- Mg (hexagonal, anisotropic component, strain parallel to c, along c, 283 K): Grüneisen parameter (lab-measured) 1.6
- Se (thermodynamic): Grüneisen parameter (lab-measured) 1.6
- Cu (lattice part, 293 K): Grüneisen parameter (lab-measured) 2
- Sn (293 K): Grüneisen parameter (lab-measured) 2.1
- RbBr: Grüneisen parameter (lab-measured) 1.3
- Pd (298 K): Grüneisen parameter (lab-measured) 2.4
- GeO2 (amorphous, 293 K): Grüneisen parameter (lab-measured) 0.2
- SnO2: Grüneisen parameter (lab-measured) 0.88
- Ba: Grüneisen parameter (lab-measured) 1.1
- SrF2 (Fm-3m, fluorite, 295 K): Grüneisen parameter (lab-measured) 1.6
- CsBr (Pm-3m, CsCl type, 286 K): Grüneisen parameter (lab-measured) 2
- BAs (cubic): Grüneisen parameter (lab-measured) 0.82